Reported measurements

Q: What cohesive energy has been measured for U (enthalpy of atomisation at 298 K, 298 K)?
A: 533 kJ/mol.

Task: give the experimental result for Eu (standard enthalpy of atomisation).
Answer: cohesive energy 175 kJ/mol

Task: give the experimental result for Th (enthalpy of atomization at 298 K, 298 K).
Answer: cohesive energy 598 kJ/mol

Q: What cohesive energy has been measured for KCl (298 K)?
A: 648 kJ/mol.